composition	linear thermal expansion coefficient (measured) [10⁻⁶/K]
Cr (electrodeposit, on reheating, 293 to 673 K)	8.4